{"formula": "KOsO3N (36.2 keV line of 189Os, relative to 189Ir metal source, for Os)", "source": "measured", "isomer shift [mm/s]": -3.3}
{"formula": "KFe(Fe(CN)6) (Prussian Blue, relative to bcc Fe; low-spin Fe(II) site bonded to C, for Fe)", "source": "measured", "isomer shift [mm/s]": -0.14}
{"formula": "Fe2O3 (R-3c, hematite, relative to metallic iron; mineral in coal, for Fe, 298 K)", "source": "measured", "isomer shift [mm/s]": 0.38}
{"formula": "Mg2Ca0.5Fe0.5Al1.5Cr0.5Si3O12 (Ia-3d, garnet, relative to Fe; octahedral Fe3+, for Fe, 298 K)", "source": "measured", "isomer shift [mm/s]": 0.36}
{"formula": "FeC0.052 (Fm-3m, austenite, vs alpha-Fe at room temperature; Fe with one nearest C (ordered-model fit), for Fe)", "source": "measured", "isomer shift [mm/s]": 0.01}
{"formula": "SbF3 (relative to SnO2 (or CaSnO3) source, source also at 80 K, for Sb, 80 K)", "source": "measured", "isomer shift [mm/s]": -14.6}
{"formula": "Yb (relative to YbAl2, for Yb, 4.2 K)", "source": "measured", "isomer shift [mm/s]": -0.1}
{"formula": "Fe0.632Ni0.343C0.025 (against alpha-Fe, middle-field component, for Fe)", "source": "measured", "isomer shift [mm/s]": 0.035}
{"formula": "SrFe12O19 (powder, hexagonal ferrite, against 57Fe in Rh; octahedral 4f2 site, for Fe, 298 K)", "source": "measured", "isomer shift [mm/s]": 0.24}
{"formula": "Y1.5Gd1.5Al0.2Cr0.2Fe4.6O12 (Ia-3d, powder, garnet, against α-Fe at room temperature; tetrahedral (d) site, for Fe, 298 K)", "source": "measured", "isomer shift [mm/s]": 0.11}
{"formula": "Fe0.33TiS2 (against Fe metal, for Fe, 78 K)", "source": "measured", "isomer shift [mm/s]": 0.9}
{"formula": "LaLi0.5Fe0.5O3 (perovskite, relative to Fe foil, Fe5+, for Fe, 300 K)", "source": "measured", "isomer shift [mm/s]": -0.41}